Laboratory data

When Al0.38Ga0.62N (film, 1.1e+19 carriers per cm³, n-type, undoped, as grown by MOCVD, Hall, 298 K) is measured, the electron mobility is 1.9 cm²/(V s).